Measured properties

In the laboratory, SnO (tetragonal, 298 K) shows a heat capacity of 44.31 J/(mol K).